Measured properties

composition & method & isomer shift [mm/s] \\
\hline
ZnS (ZnS absorber against 67Ga/ZnO source, both at 4.2 K, for Zn, 4.2 K) & experiment & 0.0539 \\
FeS2 (Pa-3, pyrite, relative to metallic iron, for Fe, 300 K) & experiment & 0.31 \\
FeSO4(H2O) (szomolnokite, relative to metallic iron; mineral in coal, for Fe, 298 K) & experiment & 1.26 \\
Fe2.67O4 (powder, maghemite, relative to alpha-Fe, octahedral B site, for Fe, 20 K) & experiment & 0.435 \\
SnBr2 (relative to α-Sn, for Sn) & experiment & 2.1 \\
Sn2Fe(CN)6 (relative to SnO2, for Sn, 120 K) & experiment & 3.162 \\
EuCO3 (against Eu3+ in samarium oxide, Eu-151 21.6 keV, for Eu) & experiment & -14 \\
Sb (polycrystal, relative to BaSnO3 source at 100 K, interpolated, for Sb, 100 K) & experiment & -11.42 \\
Y6(Fe0.2Mn0.8)23 (powder, relative to alpha-Fe foil, for Fe, 293 K) & experiment & -0.13 \\
InSb (relative to SnO2 (or CaSnO3) source, for Sb) & experiment & -8.5 \\
Fe2O3 (powder, hematite, relative to alpha-Fe at room temperature; ball-milled 12 h, in mixture with GdFeO3, for Fe, 85 K) & experiment & 0.44 \\
Fe2F5(H2O)2 (Fe3+ site, relative to sodium nitroprusside, for Fe, 295 K) & experiment & 0.7 \\
LiFeNi3TeO8 (orthorhombic spinel-derived, octahedral B site, against 57Co in Rh, for Fe, 298 K) & experiment & 0.239 \\
K4Fe(CN)6(H2O)3 (centre shift relative to sodium nitroprusside, for Fe) & experiment & 0.215 \\
DyMn4Al8 (relative to GdF3 source, 25.6 keV gamma-ray, for Dy, 4.1 K) & experiment & 1.5 \\
Fe4N (film, γ', relative to pure iron; 21.5 T sextet, for Fe, 298 K) & experiment & 0.31 \\
Na2MnFeF7 (relative to 57Co-Pd, two Fe sites unresolved, for Fe, 158 K) & experiment & 0.343 \\
Fe0.95C0.05 (martensite, against α-Fe; Fe next-nearest neighbour to octahedral C, for Fe) & experiment & -0.01 \\
FeS (troilite, against metallic Fe; octahedral Fe2+, for Fe, 298 K) & experiment & 0.76 \\
EuFe4P12 (Im-3, filled skutterudite, relative to Fe, for Fe, 300 K) & experiment & 0.06 \\
SnO2 (film, relative to CaSnO3 at room temperature, for Sn, 300 K) & experiment & -0.04 \\
V2O3 (polycrystal, relative to iron metal, 57Fe-doped sample, for Fe, 77 K) & experiment & 0.64 \\
Na4SnS4 (relative to BaSnO3 source at room temperature, for Sn, 77 K) & experiment & 1.32 \\
Er1.181Fe4B4 (relative to α-Fe, for Fe, 300 K) & experiment & 0.024 \\